Measured properties

compound, source, Debye temperature [K]
"Li (from heat capacity near T = half theta, calorimetric)", experimental, 420
"Ag (Debye-model fit to specific heat, calorimetric)", experimental, 215
"CsAl(SeO4)2(H2O)12 (counted per ion, not per atom, elastic)", experimental, 121
"TiO2 (P42/mnm, rutile)", experimental, 726
Hg (β (tetragonal)), experimental, 93
"TaC (per gram-atom of alloy, calorimetric)", experimental, 616
"Zn (from mean-square displacement perpendicular to c, Debye-model fit, in the basal plane)", experimental, 240
"Al (from compressibility, density and Poisson's ratio, isotropic, elastic)", experimental, 399